SiC (4H, acceptor, for Cr) by measurement -> defect level below the conduction band 0.74 eV
SiC (P63mc, 6H, donor, for Cr) by measurement -> defect level below the conduction band 0.54 eV
CdTe (donor, attributed to doubly charged Cd_i2+, undoped crystal, for Cd interstitial) by measurement -> defect level below the conduction band 0.61 eV
Ge (acceptor, -/2-, substitutional, for Ag) by measurement -> defect level below the conduction band 0.3 eV
Si (donor, for Li-O complex) by measurement -> defect level below the conduction band 0.039 eV
ZnO (acceptor, 0/- level, Cu on Zn site, approximate, for Cu) by measurement -> defect level below the conduction band 0.2 eV
Si (donor, P-doped Czochralski silicon after prolonged annealing, for oxygen-related shallow donor) by measurement -> defect level below the conduction band 0.09 eV
Si (donor, E150 level, usually assigned to interstitial Ti, for Ti) by measurement -> defect level below the conduction band 0.28 eV